Reported measurements

Measurements on NaCs2Co(NO2)6 (J2_1 or related cubic structure) yield a unit cell of a = 10.72 Å.
By experiment, one obtains for Al2O3 (kappa, orthohexagonal axes) a unit cell of c = 17.86 Å.
By experiment, one obtains for CaZrSi6O15(H2O)2.5 (armstrongite) a unit cell of a = 14.04 Å, b = 14.16 Å, c = 7.81 Å.
Measurements on ThOS (P4/nmm, PbFCl type) yield a unit cell of a = 3.96 Å, c = 6.75 Å.
Measurements on TmFeO3 (distorted perovskite) yield a unit cell of a = 5.251 Å, b = 5.576 Å, c = 7.584 Å.
Measurements on GaTe (film, monoclinic, 298 K) yield a unit cell of a = 17.355 Å, b = 10.442 Å, c = 4.069 Å.
Measurements on ThCo5 (P6/mmm, Zn5Ca type) yield a unit cell of c = 4.04 Å.
By experiment, one obtains for Mn (γ, tetragonal) a unit cell of a = 3.788 Å, c = 3.527 Å.